Values from experiment

compound & method & piezoelectric coefficient d14 [pC/N] \\
\hline
Ba(NO2)2(H2O) (hexagonal) & experiment & 0.47 \\
SiO2 (quartz, right-handed quartz, class 32) & experiment & -0.67 \\
CuCl (F-43m, zincblende) & experiment & 27 \\
SiO2 (α, 298 K) & experiment & -0.73 \\